- BaF2 (for F): vacancy migration energy (measured) 0.55 eV
- NaF (for F): vacancy migration energy (measured) 1.5 eV
- Al (Fm-3m, fcc): vacancy migration energy (measured) 0.56 eV
- Co (P63/mmc, hcp): vacancy migration energy (measured) 0.72 eV
- Nb (Im-3m, bcc): vacancy migration energy (measured) 0.55 eV
- Al (Fm-3m, fcc): vacancy migration energy (measured) 0.62 eV
- Si (neutral vacancy, cryogenic temperatures): vacancy migration energy (measured) 0.45 eV
- Fe61Al39 (Pm-3m, B2, effective value): vacancy migration energy (measured) 1.7 eV
- Ge (p-type, electron-irradiated, single vacancy, 80 to 140 K): vacancy migration energy (measured) 0.1 eV
- Cu (monovacancy, deuteron-irradiated, from first-order kinetics fit): vacancy migration energy (measured) 0.69 eV
- Si (diamond, double negative vacancy (charge -2)): vacancy migration energy (measured) 0.18 eV
- Cu (fcc): vacancy migration energy (measured) 0.74 eV
- Al: vacancy migration energy (measured) 0.7 eV
- Si (diamond, doubly negative vacancy, n-type, 70.5 to 87.2 K): vacancy migration energy (measured) 0.18 eV
- Ge (singly negatively charged vacancy, n-type, irradiated): vacancy migration energy (measured) 0.42 eV
- KCl (mobile anion vacancy (attributed to F+ centre), from colour-centre experiments below room temperature; transport measurements give about 1 eV, for Cl): vacancy migration energy (measured) 0.6 eV
- Cu (Fm-3m, fcc): vacancy migration energy (measured) 0.78 eV
- Au (effective value, divacancies may contribute): vacancy migration energy (measured) 0.83 eV
- Cu (activation enthalpy, monovacancy): vacancy migration energy (measured) 0.71 eV
- KCl (for K): vacancy migration energy (measured) 0.73 eV
- SiC (P63mc, 4H, annealed ion-implanted samples, for C, along c): vacancy migration energy (measured) 4.4 eV
- W (Im-3m, bcc, for W): vacancy migration energy (measured) 1.9 eV
- RbCl (for Rb): vacancy migration energy (measured) 0.5 eV
- ZnSe (singly negative Zn vacancy, tentatively assigned to vacancy diffusion, for Zn): vacancy migration energy (measured) 1.3 eV
- BaF2 (Fm-3m, fluorite, for F): vacancy migration energy (measured) 0.5 eV
- Zn (P63/mmc, hcp): vacancy migration energy (measured) 0.44 eV
- CsCl (α, for Cl, 753 to 883 K): vacancy migration energy (measured) 0.7 eV
- Au (polycrystal, quenched from 800 C or lower): vacancy migration energy (measured) 0.65 eV
- KCl (anion migration enthalpy, for Cl, 923 K): vacancy migration energy (measured) 0.9 eV
- KN3 (cation vacancy, for K): vacancy migration energy (measured) 0.76 eV
- Mo (Im-3m, bcc): vacancy migration energy (measured) 1.3 eV
- NaCl (cation vacancy, extrinsic range only, for Na): vacancy migration energy (measured) 0.74 eV